composition & method & formation enthalpy [kcal/mol] \\
\hline
TbCl3(H2O)6 (298 K) & experiment & -683.4 \\
Ta4.5Si (hexagonal) & experiment & -32.2 \\
PrH2 & experiment & -49.7 \\
ZrCl2 (298.15 K) & experiment & -120 \\
Mn(OH)3 (298 K) & experiment & -212 \\
UO4(H2O)2 (orthorhombic) & experiment & -436 \\
LiCl(NH3) & experiment & -121.1 \\
SnTe & experiment & -15.04 \\
CdI2 (298 K) & experiment & -48.6 \\
CaSO4 (α, soluble) & experiment & -340.64 \\
CeO2(H2O)2 (298 K) & experiment & -389 \\
TaOCl3 (298 K) & experiment & -213.3 \\